Reported measurements

Q: What refractive index has been measured for SiO2 (amorphous, at 6000 nm, fused quartz)?
A: 1.258.

Task: give the experimental result for CaCO3 (Pnma, at 589 nm, aragonite, vibration parallel to c, least principal value).
Answer: refractive index 1.53

Task: give the experimental result for Ti (film, at 578 nm).
Answer: refractive index 2.64

Q: What refractive index has been measured for RbTiOPO4 (at 1064.4 nm, least principal value, 298 K)?
A: 1.7652.

Q: What refractive index has been measured for Be3Al2Si6O18 (at 589 nm, beryl, in the basal plane)?
A: 1.586.

Q: What refractive index has been measured for LiYF4 (I41/a, at 633 nm, along c)?
A: 1.476.

Q: What refractive index has been measured for Ge (at 4000 nm)?
A: 4.

Q: What refractive index has been measured for Mg(UO2)2(PO4)2(H2O)8 (at 589 nm, meta-saléeite, natural mineral, biaxial, greatest principal value)?
A: 1.574.

Q: What refractive index has been measured for CaMgSi2O6 (at 589 nm, diopside, synthetic, greatest principal value)?
A: 1.694.

Task: give the experimental result for K2Co(SO4)2(H2O)6 (at 589 nm, monoclinic, middle principal value).
Answer: refractive index 1.4865

Task: give the experimental result for TiSi2 (at 619.9 nm, C54, along a).
Answer: refractive index 2.648

Q: What refractive index has been measured for Na2CO3 (single listed value)?
A: 1.535.